Reported measurements

As measured, NdB6 (Pm-3m, CaB6 type) is found to have a thermal conductivity of 41 W/(m K).